Measured properties

| formula | ferroelectric Curie temperature [°C], measured |
|---|---|
| BaTiO3 (perovskite, approximate) | 120 |
| KSr5TiNb9O30 (tungsten-bronze type, ferroelectricity marked uncertain) | 118 |
| Pb0.975Sr0.02K0.005(Zr0.515Ti0.485)0.985Nb0.015O3 (ceramic) | 353 |
| PbMg0.2167Nb0.4333Ti0.35O3 (ceramic) | 185 |
| (Bi0.5Na0.5TiO3)0.865(BaTiO3)0.06(Bi0.5Li0.5TiO3)0.075 | 260 |
| KNbO3 | 430 |
| BaTiO3 (film, enhanced in thin film, far above bulk) | 500 |
| Ba0.8Pb0.2TiO3 (ceramic) | 180 |
| SrBi4Ti4O15 (Aurivillius bismuth-layered) | 521 |
| BaMg0.3102Ti0.6898O3 (ceramic, tetragonal perovskite, auto combustion method, sintered at 1200 C) | 126 |
| NH4HSO4 (upper transition; lower at -119 C) | -3 |
| Bi3.3Nd0.7Ti3O12 (ceramic, sintered at 1000 C) | 580 |